Values from experiment

## Ba6Y2Al4O15 (ceramic)
Lab-measured results
transverse speed of sound: 3.162 km/s

## SrO (Fm-3m, polycrystal, rock salt)
Lab-measured results
transverse speed of sound: 3.43 km/s

## Al2O3 (R-3c, α-Al2O3, adiabatic, Hill average of single-crystal constants, 300 K)
Lab-measured results
transverse speed of sound: 6.336 km/s

## LiNbO3 (along 163° rotated Y)
Lab-measured results
transverse speed of sound: 4.56 km/s

## Ir (cubic, 0 K)
Lab-measured results
transverse speed of sound: 3.14 km/s

## CaMg(CO3)2 (R-3, dolomite)
Lab-measured results
transverse speed of sound: 4.16 km/s

## Al0.8Cr1.2O3 (R-3c, polycrystal, α-corundum structure)
Lab-measured results
transverse speed of sound: 5.34 km/s

## Bi12GeO20 (along [110])
Lab-measured results
transverse speed of sound: 1.76 km/s